Measured properties

By experiment, one obtains for PrBa2Cu2NbO8 (powder, for Cu) an ordered moment of 0.5 μB. Measurements on TbCo2Si2 (for Tb) yield an ordered moment of 8.9 μB. Measurements on Ce(Cu0.5Ni0.5)2Ge2 (powder, incommensurate spiral structure, for Ce) yield an ordered moment of 0.3 μB. By experiment, one obtains for CeMn2Si2 (for Mn) an ordered moment of 2.3 μB. By experiment, one obtains for MnAlGe (P4/nmm, Cu2Sb type, M(I) site, for Mn) an ordered moment of 1.7 μB. By experiment, one obtains for Cr (amplitude of incommensurate spin-density wave, for Cr) an ordered moment of 0.59 μB. Measurements on ErSb (rock salt, for Er) yield an ordered moment of 7 μB. By experiment, one obtains for MnAl2O4 (spinel, for Mn) an ordered moment of 3.3 μB.